Values from experiment

| composition | Young's modulus [GPa], measured |
|---|---|
| Si3N4 (ceramic, β, hot-pressed with 10 wt% Y2O3 and Al2O3 sintering aids, 98.7% dense) | 300 |
| Al2O3 (ceramic) | 363 |
| Al2O3 (fibre, tensile modulus) | 379 |
| Cu (oxygen-free copper, commercial sheet) | 118 |
| Mg (polycrystal, hexagonal) | 44 |
| Ba6Y2Al4O15 (ceramic) | 133 |
| Pd (Fm-3m, fcc, static, 293 K) | 115 |
| P (black phosphorus, few layers, approximate, along armchair) | 27 |
| CaCO3 (calcite, in the basal plane) | 88 |
| Au (hard drawn) | 80 |
| Cd | 63 |
| Si (derived from single-crystal elastic constants, along [011]) | 169 |
| Fe (α, bcc, along [100]) | 135 |
| SiC (α, whisker) | 482 |
| AlN (ceramic, substrate ceramic, density 3.3 g/cm3) | 320 |
| Fe (Im-3m, α, bcc, along [111]) | 290 |
| TiC (fcc) | 451 |
| C (Fd-3m, diamond, 298 K) | 1140 |
| Nb (298 K) | 107 |
| LaB6 (Pm-3m, CaB6 type) | 478 |
| Pd (Fm-3m, fcc) | 137 |
| Gd60Co15Al25 (amorphous, metallic glass) | 70 |
| MgO (periclase, direction not stated; matches 1/s11, i.e. [100]) | 249 |
| Be (filament) | 315 |